formula	unit cell (experimental)
Y7Rh3 (P63mc, Th7Fe3 type)	a = 9.775 Å, c = 6.19 Å
Pu (δ, fcc, 593 K)	a = 4.637 Å
Pb5S2I6 (monoclinic)	c = 14.53 Å
NaPb18BiTe20 (cubic)	a = 6.483 Å